Reported measurements

formula	piezoelectric coefficient d25 (experimental) [pC/N]
Li2SO4(H2O) (left crystal, Y parallel b, Z parallel c)	-7.14
Li2SO4(H2O)	-5
HIO3 (orthorhombic, 298 K)	15.3